Laboratory data

compound & method & density [g/cm³] \\
\hline
Na2Si2O5 (amorphous) & experiment & 2.486 \\
Pu (Im-3m, ε, bcc, 763 K) & experiment & 16.48 \\
ZnFe2O4 (Fd-3m, franklinite) & experiment & 5.32 \\
MnCO3 (artificial crystals) & experiment & 3.65 \\
CuAl6(PO4)4(OH)8(H2O)4 (turquoise) & experiment & 2.927 \\
As2O3 (Fd-3m, arsenolite) & experiment & 3.8 \\
TlV5S8 (C2) & experiment & 4.9 \\
Nb (bcc) & experiment & 8.58 \\